Pt (Fm-3m, fcc) | measured | stacking-fault energy 0.322 J/m²
Al0.1CrFeCoNi (fcc, average over many dislocations) | measured | stacking-fault energy 0.012 J/m²
Ag (bulk specimen, 873 K) | measured | stacking-fault energy 0.018 J/m²
Ni3Fe (disordered, disordered phase) | measured | stacking-fault energy 0.095 J/m²
Cu (fcc, intrinsic fault) | measured | stacking-fault energy 0.045 J/m²
Si | measured | stacking-fault energy 0.055 J/m²
Ge (Fd-3m, diamond, intrinsic) | measured | stacking-fault energy 0.06 J/m²
Cu0.86Zn0.14 (intrinsic fault, 298 K) | measured | stacking-fault energy 0.025 J/m²
Al | measured | stacking-fault energy 0.135 J/m²
(Cu0.895Al0.105)0.85Mn0.15 (intrinsic fault, 298 K) | measured | stacking-fault energy 0.025 J/m²
MgAl2O4 (Fd-3m, (111) face, spinel, edge dislocations on {111}, deformed at 1800 °C, from dissociation width) | measured | stacking-fault energy 0.18 J/m²
Ag | measured | stacking-fault energy 0.0228 J/m²
Ni0.801Co0.199 (intrinsic fault, 298 K) | measured | stacking-fault energy 0.12 J/m²
Cu0.64Zn0.36 (intrinsic fault, 298 K) | measured | stacking-fault energy 0.011 J/m²
Ti3Al (P63/mmc, α2 (D0_19), superlattice intrinsic stacking fault) | measured | stacking-fault energy 0.069 J/m²
Al2O3 ((11-20) face, sapphire, fault vector 1/3<10-10>) | measured | stacking-fault energy 0.3 J/m²
Al (approximate value) | measured | stacking-fault energy 0.16 J/m²
Al (fcc, approximate) | measured | stacking-fault energy 0.15 J/m²
Ag (fcc, intrinsic) | measured | stacking-fault energy 0.0163 J/m²
Pd (intrinsic fault, 298 K) | measured | stacking-fault energy 0.175 J/m²
Cu0.9726Sn0.0274 (α) | measured | stacking-fault energy 0.04 J/m²
Co | measured | stacking-fault energy 0.025 J/m²
Ni75Al22Hf3 (Pm-3m, L12, complex stacking fault (CSF) on {111}, from superdislocation dissociation) | measured | stacking-fault energy 0.46 J/m²
Al (fcc) | measured | stacking-fault energy 0.166 J/m²